By experiment, one obtains for ThC2 (HV 0.05 microhardness) a Vickers hardness of 600 kgf/mm².

Measurements on SiO2 ((1011) face, 10 um diagonal) yield a Vickers hardness of 1040 kgf/mm².

Measurements on TaC (microhardness) yield a Vickers hardness of 1790 kgf/mm².

By experiment, one obtains for SiC (ceramic, α, pressureless-sintered dense commercial ceramic) a Vickers hardness of 2500 kgf/mm².

By experiment, one obtains for WC (ceramic, HV10 load, high-pressure spark plasma sintered at 1400 C) a Vickers hardness of 2721 kgf/mm².

Measurements on ZrSi2 (orthorhombic, 0.2 kgf load) yield a Vickers hardness of 1063 kgf/mm².

Measurements on Al2SiO4F2 (topaz) yield a Vickers hardness of 1648 kgf/mm².

Measurements on NbN (Fm-3m, NaCl type, microhardness) yield a Vickers hardness of 1460 kgf/mm².

By experiment, one obtains for Ni3Al (polycrystal, with 0.5 at.% Hf and 500 wt ppm B, powder hot pressed at 1300 C, microhardness, 298 K) a Vickers hardness of 225 kgf/mm².

Measurements on SiC (film, deposited by activated reactive evaporation) yield a Vickers hardness of 3800 kgf/mm².

By experiment, one obtains for Fe4N (γ') a Vickers hardness of 550 kgf/mm².

By experiment, one obtains for Fe0.9799Rh0.0201 (300 K) a Vickers hardness of 103 kgf/mm².

By experiment, one obtains for B4C a Vickers hardness of 4950 kgf/mm².

Measurements on CaMn2O4 (marokite) yield a Vickers hardness of 800 kgf/mm².

Measurements on Mg12Ce (second-phase crystals in Mg alloy, 523 K) yield a Vickers hardness of 134 kgf/mm².

Measurements on TiN (film, 0.25 N load, 13 um film, reactive evaporation at 250 C, 0.20 Pa N2) yield a Vickers hardness of 1900 kgf/mm².

Measurements on Ag (film, as electrodeposited at 0.8 A/dm2, cyanide bath without additive, 298 K) yield a Vickers hardness of 110 kgf/mm².

By experiment, one obtains for Pt0.9380Zr0.0620 (polycrystal, solution treated) a Vickers hardness of 290 kgf/mm².

By experiment, one obtains for VC (Fm-3m, NaCl type, load 0.05 kgf) a Vickers hardness of 2800 kgf/mm².

Measurements on PbTe (altaite, natural mineral, 100 g load) yield a Vickers hardness of 51 kgf/mm².

Measurements on TaC (face-centred cubic) yield a Vickers hardness of 1550 kgf/mm².

By experiment, one obtains for HfC (microhardness) a Vickers hardness of 2900 kgf/mm².

Measurements on Mo0.5NbHf0.5ZrTi yield a Vickers hardness of 398 kgf/mm².

By experiment, one obtains for Cr3C2 (orthorhombic, microhardness, 50 g load) a Vickers hardness of 1300 kgf/mm².